Bandgap
- PuPt₂: 0 eV
- plutonium (Pu): 0 eV